PrAl3(BO3)4 (monoclinic C2/c) | lab-measured | monoclinic angle β 103.49 °
Co3(AsO4)2(H2O)8 (erythrite) | lab-measured | monoclinic angle β 105 °
Ca3SiO5 (M3, subcell of the M3 superstructure) | lab-measured | monoclinic angle β 116.31 °
KAl0.819B0.181Si3O8 (sanidine, bulk synthesis composition) | lab-measured | monoclinic angle β 116.01 °
Pb2Cu(CrO4)(PO4)(OH) (vauquelinite) | lab-measured | monoclinic angle β 94 °
Pm2O3 (B-type) | lab-measured | monoclinic angle β 100.5 °
KBiGeS4 (monoclinic) | lab-measured | monoclinic angle β 108.46 °
Ce3CaMg2Al2Si5O19(OH)2F (IMA No. 2002-025) | lab-measured | monoclinic angle β 94.58 °
Ni50Mn40Sn10 (14M martensite) | lab-measured | monoclinic angle β 93.84 °
Pb3Cl4(OH)2 (fiedlerite) | lab-measured | monoclinic angle β 102.2 °
SeS2N2Cl2 | lab-measured | monoclinic angle β 105.93 °
AlCl3 (AlCl3 type) | lab-measured | monoclinic angle β 108 °
Tc8Br13(H2O)2 | lab-measured | monoclinic angle β 103.05 °
Na2Ti3O7 (monoclinic) | lab-measured | monoclinic angle β 101.6 °
Na3ScF6 (cryolite type) | lab-measured | monoclinic angle β 90.7 °
FeWO4 (wolframite, 298 K) | lab-measured | monoclinic angle β 90 °
Na8Al8Si40O96(H2O)32 (clinoptilolite) | lab-measured | monoclinic angle β 91.4 °
V0.96Ti0.04O2 (M1, 298 K) | lab-measured | monoclinic angle β 122.62 °
CuTe2I (monoclinic) | lab-measured | monoclinic angle β 135 °
Li2Fe0.8Mn0.2SiO4 (monoclinic P21/n) | lab-measured | monoclinic angle β 99.17 °
AuAgTe4 (sylvanite) | lab-measured | monoclinic angle β 145.35 °
Cu0.9Ag0.5Pb0.6Bi2.5S5 (cupropavonite) | lab-measured | monoclinic angle β 93.5 °
CuAg2(PO3)4 | lab-measured | monoclinic angle β 95.52 °
Ho4Si2O7N2 | lab-measured | monoclinic angle β 111 °